Experimental results

By experiment, one obtains for GeO2 (amorphous, vitreous, approximate value, for He) an activation energy of diffusion of 7 kcal/mol. By experiment, one obtains for Se (polycrystal, for Sn) an activation energy of diffusion of 9 kcal/mol. By experiment, one obtains for Tl (for Tl, along c, 423 to 548 K) an activation energy of diffusion of 23 kcal/mol. Measurements on Sn (I41/amd, β, for Sn, in the basal plane, 433 to 499 K) yield an activation energy of diffusion of 25 kcal/mol. By experiment, one obtains for Co (α, chemical diffusion, 5 atm H2, for H, 673 to 823 K) an activation energy of diffusion of 12 kcal/mol. Measurements on Ag0.9914Cd0.0086 (for Ag, 773 to 1073 K) yield an activation energy of diffusion of 42 kcal/mol. Measurements on Ag (for In, 865 to 1210 K) yield an activation energy of diffusion of 41 kcal/mol. Measurements on Ag (for Sn, 865 to 1210 K) yield an activation energy of diffusion of 39 kcal/mol. Measurements on ZrC0.96 (for C, 1873 to 2373 K) yield an activation energy of diffusion of 114 kcal/mol. Measurements on Nb0.1U0.9 (polycrystal, for U, 1073 to 1313 K) yield an activation energy of diffusion of 28 kcal/mol. Measurements on CaO (for Ca, 1273 to 1673 K) yield an activation energy of diffusion of 35 kcal/mol. Measurements on Fe (Fm-3m, γ (fcc), dilute, for Cr, 1173 to 1673 K) yield an activation energy of diffusion of 70 kcal/mol. Measurements on Au0.95Pt0.05 (intrinsic diffusion in a concentration gradient, for Pt, 1198 to 1328 K) yield an activation energy of diffusion of 54 kcal/mol. Measurements on Cu0.736Zn0.264 (for Zn, 1073 to 1173 K) yield an activation energy of diffusion of 41 kcal/mol. Measurements on Fe (Fm-3m, polycrystal, γ, for S, 1473 to 1623 K) yield an activation energy of diffusion of 48 kcal/mol. Measurements on Cu0.96Al0.04 (for Al, 973 to 1173 K) yield an activation energy of diffusion of 38 kcal/mol. By experiment, one obtains for Al (initial alloy 5.5-11.0 at% Mg, for Mg, 668 to 850 K) an activation energy of diffusion of 29 kcal/mol. Measurements on Fe (Im-3m, α (bcc), dilute, for Cr, 1073 to 1173 K) yield an activation energy of diffusion of 60 kcal/mol. Measurements on Fe0.6Pd0.4 (polycrystal, for Fe, 1373 to 1523 K) yield an activation energy of diffusion of 63 kcal/mol. Measurements on CaAl2Si2O8 (anorthite, An 96 composition, for O, 673 to 1073 K) yield an activation energy of diffusion of 27 kcal/mol. By experiment, one obtains for W (for N, 1673 to 2273 K) an activation energy of diffusion of 28 kcal/mol. By experiment, one obtains for Cu0.802Sn0.198 (polycrystal, γ, for Sn, 873 to 998 K) an activation energy of diffusion of 27 kcal/mol. Measurements on Zr0.9Mo0.1 (polycrystal, for Zr, 1473 to 1773 K) yield an activation energy of diffusion of 49 kcal/mol. By experiment, one obtains for BeO (polycrystal, for Be, 1373 to 2073 K) an activation energy of diffusion of 63 kcal/mol. Measurements on Si (5e14 cm-3 background doping, P2O5-CaO glass source, surface concentration 1.1e21 cm-3, for P, 1470 to 1590 K) yield an activation energy of diffusion of 60 kcal/mol. Measurements on Al0.49Co0.51 (polycrystal, for Co, 1373 to 1573 K) yield an activation energy of diffusion of 102 kcal/mol. By experiment, one obtains for Tl (α, for Tl, along c, 408 to 503 K) an activation energy of diffusion of 23 kcal/mol. By experiment, one obtains for U (Im-3m, γ, for Co, 1053 to 1353 K) an activation energy of diffusion of 13 kcal/mol. Measurements on Cd (hcp, for Cd, along c) yield an activation energy of diffusion of 18 kcal/mol. By experiment, one obtains for Ag0.9984Sn0.0016 (for Ag, 973 to 1103 K) an activation energy of diffusion of 42 kcal/mol. By experiment, one obtains for Nb (for Cr, 1226 to 1708 K) an activation energy of diffusion of 84 kcal/mol. By experiment, one obtains for Fe0.15Ti0.85 (polycrystal, for Nb, 1123 to 1373 K) an activation energy of diffusion of 56 kcal/mol.